{"formula": "KH2AsO4 (298 K)", "source": "lab-measured", "piezoelectric coefficient e14 [C/m²]": 0.29}
{"formula": "SiO2 (α-quartz)", "source": "lab-measured", "piezoelectric coefficient e14 [C/m²]": 0.0403}
{"formula": "InP", "source": "lab-measured", "piezoelectric coefficient e14 [C/m²]": -0.035}
{"formula": "SiO2 (α-quartz)", "source": "lab-measured", "piezoelectric coefficient e14 [C/m²]": -0.041}